Reported measurements

composition & method & heat of fusion [kJ/mol] \\
\hline
SnO2 & experiment & 47.7 \\
Co2SiO4 & experiment & 100.4 \\
K2O (Fm-3m, cubic C1 type) & experiment & 30.1 \\